Table 4. Band gap of some solids
Material	E_g (eV)
Li₂SrSiS₄	3.94
Cu₂SrSiS₄	3.04